Values from experiment

According to lab measurements, Ge (acceptor, A- state, for Fe) has a defect level above the valence band of 0.34 eV.